{"formula": "HfO2 (film, oxide grown by ALD, with Ge, HfO2's edge is higher)", "source": "lab-measured", "size of the conduction band offset [eV]": 2}
{"formula": "GaSb (film, approximate, strained-layer superlattice, with AlSb, AlSb's edge is higher)", "source": "lab-measured", "size of the conduction band offset [eV]": 0.5}
{"formula": "SiC (4H, with HfO2, HfO2's edge is higher)", "source": "lab-measured", "size of the conduction band offset [eV]": 1.1}
{"formula": "Al2O3 (film, with Si, Al2O3's edge is higher)", "source": "lab-measured", "size of the conduction band offset [eV]": 2.15}
{"formula": "Al2O3 (film, 5.3 nm film, with Si, Al2O3's edge is higher)", "source": "lab-measured", "size of the conduction band offset [eV]": 2.08}
{"formula": "Al2O3 (amorphous, film, from valence offset and gaps; ALD film on H-terminated diamond, with C, C's edge is higher)", "source": "lab-measured", "size of the conduction band offset [eV]": 1.78}
{"formula": "In0.52Al0.48As ((100) face, average, InGaAs on InAlAs(100), with In0.53Ga0.47As)", "source": "lab-measured", "size of the conduction band offset [eV]": 0.47}
{"formula": "GaP ((110) face, amorphous or crystalline Si on GaP(110), with Si)", "source": "lab-measured", "size of the conduction band offset [eV]": 0.33}